Measured properties

Experiment gives Rh (Fm-3m, fcc, 273 K) a heat capacity of 25.36 J/(mol K).
Experiment gives Ti (II, 298 K) a heat capacity of 25 J/(mol K).
Experiment gives CaMgSi2O6 (C2/c, diopside, 298 K) a heat capacity of 166.78 J/(mol K).
Experiments find that LiNO3 (298.15 K) has a heat capacity of 89.12 J/(mol K).
Experiment gives VC0.88 (300 K) a heat capacity of 30.98 J/(mol K).
Experiment gives PbSO4 (anglesite, 298 K) a heat capacity of 104.3 J/(mol K).
Experiments find that V (273 to 373 K) has a heat capacity of 24.57 J/(mol K).
Experiments find that MnFe2O4 (300 K) has a heat capacity of 149.6 J/(mol K).
Experiment gives Tb (P63/mmc, α, hcp, 298 K) a heat capacity of 28.4 J/(mol K).
Experiment gives Yb0.01Y0.99Al3(BO3)4 (298 K) a heat capacity of 308 J/(mol K).
Experiment gives V (273 to 373 K) a heat capacity of 25.5 J/(mol K).
Experiment gives Ag2S (298 K) a heat capacity of 76.15 J/(mol K).
Experiments find that Ni (mean specific heat) has a heat capacity of 26.1 J/(mol K).
Experiments find that Cu0.706Zn0.294 (70 wt% Cu, 30 wt% Zn brass, 293 K) has a heat capacity of 24.7 J/(mol K).
Experiment gives HgO (300 K) a heat capacity of 44.14 J/(mol K).
Experiments find that ZnSO4(H2O)7 (298 K) has a heat capacity of 380.3 J/(mol K).
Experiments find that NaI (323 K) has a heat capacity of 54 J/(mol K).
Experiments find that CuSO4(H2O)5 has a heat capacity of 292 J/(mol K).
Experiment gives KMnO4 (298 K) a heat capacity of 117.57 J/(mol K).
Experiment gives AlPO4 (berlinite, 298.15 K) a heat capacity of 93.18 J/(mol K).
Experiments find that Ni(NO3)2(H2O)6 (300 K) has a heat capacity of 464 J/(mol K).
Experiments find that AlN (tabulated as constant-volume specific heat, 300 K) has a heat capacity of 30.2 J/(mol K).
Experiments find that KCl (from polynomial fit to data, 298.15 K) has a heat capacity of 50.887 J/(mol K).
Experiment gives Cu (Fm-3m, fcc, mean over 0-100 C, 273 to 373 K) a heat capacity of 24.53 J/(mol K).
Experiment gives Fe (polycrystal, 273 to 373 K) a heat capacity of 25.9 J/(mol K).
Experiment gives Tb (298 K) a heat capacity of 28.9 J/(mol K).
Experiment gives ZrO2 (298 K) a heat capacity of 56.1 J/(mol K).
Experiment gives UOTe (298.15 K) a heat capacity of 80.6 J/(mol K).
Experiments find that In (mean value, about room temperature to 100 C) has a heat capacity of 27.4 J/(mol K).
Experiment gives Ba(IO3)2 (298 K) a heat capacity of 187.4 J/(mol K).
Experiments find that Zr (298.15 K) has a heat capacity of 25.36 J/(mol K).
Experiment gives Ni (polycrystal, fcc, 99.97% min purity commercial nickel, 293 K) a heat capacity of 27 J/(mol K).